Experimental results

compound, source, density [g/cm³]
"Ag2SO4(NH3)4 (P-421c, 293 K)", experimental, 2.7695
"GaSb (F-43m, zincblende, solid near melting point, 983 K)", experimental, 5.53
GaAs (300 K), experimental, 5.3165
"Al2O3 (corundum, 293 K)", experimental, 3.97
"AsS (realgar, from specific gravity)", experimental, 3.56
CuCl2 (C2/m), experimental, 3.44
"PtSi (Pnma, MnP type)", experimental, 12.394
"Cu2O (Pn-3m, cuprite, specific gravity, rounded)", experimental, 6
"I (orthorhombic, 293 K)", experimental, 4.95
Zn(HSeO3)2(H2O)2 (calculated from lattice parameters), experimental, 3.271
TlBr (298 K), experimental, 7.4529
"Ca1.14Fe0.86SiO4 (Pnma, olivine)", experimental, 3.487
"Ru2Si3 (Pbcn, orthorhombic Ru2Ge3 type, X-ray density)", experimental, 6.96
"CaCO3 (Pnma, aragonite, specific gravity relative to water at 4 C)", experimental, 2.95
"SeO2 (selenolite, calculated from X-ray cell)", experimental, 4.16
"Al2O(SiO4) (P-1, kyanite)", experimental, 3.6